composition	Young's modulus (measured) [GPa]
C (polycrystal, diamond, isotropic aggregate, averaged from measured single-crystal elastic constants, 300 K)	1141
CrN (Fm-3m, NaCl type)	330